Values from experiment

composition, source, refractive index
InAs (at 620 nm), measured, 4.1
Li4K10(SiO3)7 (at 589 nm), measured, 1.5
"BPO4 (at 589 nm, quartz type)", measured, 1.6
"EuS (Fm-3m, rocksalt, approximate value)", measured, 2.3
"MgSiO3 (Pbca, at 589 nm, enstatite (orthorhombic), least principal value)", measured, 1.6
"ZnS (at 589 nm, wurtzite, along c)", measured, 2.4
"CaF2 (film, at 600 nm)", measured, 1.4
"SiO2 (amorphous, at 404.7 nm, vitreous silica, type III silica, 1101 K)", measured, 1.5
Ta (at 633 nm), measured, 1.7
"MgO (at 589 nm, cubic, 298 K)", measured, 1.7
"CaMgSiO4 (Pnma, at 589 nm, monticellite, greatest principal value)", measured, 1.7
"Mg0.13Fe0.87SiO3 (at 589 nm, clinopyroxene (clinoenstatite-clinoferrosilite series), least principal value)", measured, 1.7
"CeAl3(PO4)2(OH)6 (at 589 nm, florencite, natural mineral, South West Africa, in the basal plane)", measured, 1.7
"BaCe(CO3)2F (at 589 nm, huanghoite, natural mineral, Ce about half of the rare earths, in the basal plane)", measured, 1.8
"Pb5Cl(AsO4)3 (at 589 nm, mimetite, in the basal plane)", measured, 2.1
"(NH4)2Cd(NH3)3(H2O)(SO4)2 (at 589 nm, greatest principal value)", measured, 1.5
"Ca3Si3O9(H2O) (at 589 nm, rosenhahnite, greatest principal value)", measured, 1.6
"KHo(SO4)2(H2O) (P21/c, at 488 nm, least principal value, 298 K)", measured, 1.6
"LiYF4 (at 1060 nm, Nd-doped, in the basal plane)", measured, 1.4
"TiO2 (I41/amd, at 589 nm, anatase, in the basal plane)", measured, 2.6
"K2Mg(SO4)2(H2O)6 (P21/c, at 589 nm, picromerite, least principal value)", measured, 1.5
"ZrSiO4 (zircon, average over directions)", measured, 1.9
"MgO (at 540 nm, Irtran 5)", measured, 1.7
"Zn3(AsO4)2(H2O)8 (at 589 nm, middle principal value)", measured, 1.6